Mn₁₅Si₂₆ is known to have an energy gap of approximately 0.7 eV.

Co₂MnSi is a metal, with no energy gap.